Reported measurements

Q: What density has been measured for W (typical approximate value)?
A: 19300 kg/m³.

Task: give the experimental result for B4C (B4C type).
Answer: density 2512 kg/m³

Q: What density has been measured for Zn (100 K)?
A: 7260 kg/m³.

Task: give the experimental result for As (yellow, 293 K).
Answer: density 1970 kg/m³

Task: give the experimental result for TiAl (alloy with 0.5% Cr).
Answer: density 3833 kg/m³

Task: give the experimental result for CuMnO2 (C2/m, crednerite).
Answer: density 5380 kg/m³

Task: give the experimental result for Al (unalloyed construction-grade aluminium).
Answer: density 2700 kg/m³

Task: give the experimental result for Sm2Fe17N3 (R-3m, rhombohedral, Th2Zn17 type).
Answer: density 7680 kg/m³